formula	unit cell (experimental)
Na2CsC60 (fcc, sample 1 of 2, nominal composition)	a = 14.132 Å
Al18B4O33	a = 7.694 Å, b = 15.01 Å, c = 5.669 Å
C3N4 (orthorhombic, recovered to ambient pressure)	c = 4.042 Å
NH4CrF3 (I4/mcm, tetragonal distorted perovskite)	a = 6.232 Å, c = 7.954 Å
TlBi (cubic)	a = 3.988 Å
MoS2 (P63/mmc, 2H)	a = 3.15 Å, c = 12.3 Å
Mn (α, cubic)	a = 8.894 Å
Ni0.2Co1.8TiO4 (Fd-3m, spinel)	a = 8.438 Å
Ti0.9968O0.0032 (P63/mmc, α (cph), dilute O solid solution, 294 K)	a = 2.951 Å, c = 4.685 Å
Rb2Hg(CN)4 (R-3c, α)	a = 9.076 Å, c = 46.05 Å
Fe3C (cohenite (cementite), natural mineral, some Ni and Co for Fe)	a = 4.53 Å, b = 5.08 Å, c = 6.75 Å
SiO2 (polycrystal, α-quartz, natural mineral in ore)	a = 4.91 Å, c = 5.371 Å
BaFeO2.74 (hexagonal)	c = 13.9 Å
HgGa2Se4 (I-4)	a = 5.693 Å
Nb6C5	a = 5.46 Å, b = 9.457 Å, c = 5.46 Å
Ca2.4Sr0.6Co4O9 (powder, misfit-layered cobaltite, CoO2 sublattice of misfit structure, oxygen content 9+delta)	b = 2.822 Å